Measurements on Rb (polycrystal, less well substantiated) yield a work function of 2.16 eV. By experiment, one obtains for V1.97Cr0.03O3 ((10-12) face, UHV cleaved) a work function of 4.2 eV. By experiment, one obtains for Pb a work function of 3.8 eV. By experiment, one obtains for Os (polycrystal, from Richardson plot) a work function of 5.93 eV. Measurements on Mo (Im-3m, bcc) yield a work function of 4.37 eV. Measurements on Cu ((110) face, fcc) yield a work function of 4.7 eV. By experiment, one obtains for EuB6 (probably apparent work function) a work function of 4.9 eV. Measurements on PtSi (300 K) yield a work function of 5.4 eV. By experiment, one obtains for Rh (polycrystal, Richardson constant A = 33 A/cm2K2 class fit) a work function of 4.8 eV. Measurements on Pt (average over surfaces) yield a work function of 5.36 eV. Measurements on As yield a work function of 4.8 eV. Measurements on MoS2 (isolated thin layered sample) yield a work function of 3.9 eV. By experiment, one obtains for Al (average of reported values) a work function of 4.2 eV. By experiment, one obtains for Ni a work function of 4.99 eV. Measurements on Ta (thermionic emitter) yield a work function of 4.19 eV. By experiment, one obtains for Ir a work function of 5.18 eV.